Laboratory data

formula, source, magnetic order
"CrSe2 (monolayer, MBE-grown)", experimental, antiferromagnetic
Zn0.91Cr0.09O (film), experimental, ferromagnetic
LaTiO3, experimental, antiferromagnetic
Tl2CoF4, experimental, antiferromagnetic
EuTi0.96Cr0.04O3, experimental, ferromagnetic
"La0.75Ca0.25MnO3 (ceramic, perovskite)", experimental, ferromagnetic
BaMn2As2, experimental, antiferromagnetic
TlCrSe2 (powder), experimental, ferromagnetic